Reported measurements

compound & method & Young's modulus [GPa] \\
\hline
AlN (film) & experiment & 300 \\
Fe70Si10B20 (amorphous, melt-spun wire) & experiment & 187 \\
TaC & experiment & 579 \\
C (graphite, whisker, along whisker axis) & experiment & 704 \\
BN (nanosheet, in-plane, from 2D modulus assuming 0.33 nm thickness, in the basal plane) & experiment & 676 \\
Rh (fcc) & experiment & 372 \\
Zr & experiment & 92 \\
Mg2Si & experiment & 105 \\
Ti (film, 0.5 um thick film, 296 K) & experiment & 96 \\
Si ((100) face) & experiment & 186 \\
Al (polycrystal, commercially pure) & experiment & 71 \\
SiC (ceramic, representative engineering ceramic) & experiment & 400 \\